Measured properties

composition	band gap (measured) [eV]
Cu2O (direct, yellow exciton series limit, exciton absorption spectrum, 4.2 K)	2.17
Cu2ZnSnSe4	1.04